{"formula": "Lu0.6Ca0.4Ba1.6Sr0.4Cu3O6.5 (powder, RE-123 structure, onset of diamagnetic shielding, oxygen content approximate)", "source": "measured", "superconducting temperature [K]": 82}
{"formula": "U0.9899Th0.0101Be13 (zero field)", "source": "measured", "superconducting temperature [K]": 0.704}